Measured properties

- RbF (Fm-3m, NaCl structure, 80 K): zone-centre LO phonon (measured) 286 cm⁻¹